According to lab measurements, FeS2 (Pa-3, pyrite, 298 K) has a formation enthalpy of -178 kJ/mol.